{"formula": "CsBr", "source": "measured", "Schottky defect formation energy [eV]": 1.8}
{"formula": "LaF3 (tysonite)", "source": "measured", "Schottky defect formation energy [eV]": 2.3}
{"formula": "NaF", "source": "measured", "Schottky defect formation energy [eV]": 2.56}
{"formula": "NaBr", "source": "measured", "Schottky defect formation energy [eV]": 2.16}
{"formula": "NaF (analysis including long-range electrostatic interactions)", "source": "measured", "Schottky defect formation energy [eV]": 2.42}
{"formula": "LiF", "source": "measured", "Schottky defect formation energy [eV]": 2.4}
{"formula": "KCl (analysis with Debye-Hückel (Lidiard) corrections)", "source": "measured", "Schottky defect formation energy [eV]": 2.49}
{"formula": "NaF", "source": "measured", "Schottky defect formation energy [eV]": 2.42}